PbMoO4 (I41/a, wulfenite) was studied experimentally, and its density equals 6.8 g/cm³.
As measured, SrFe12O19 (P63/mmc, magnetoplumbite (M-type), 298 K) is found to have a density of 5.2 g/cm³.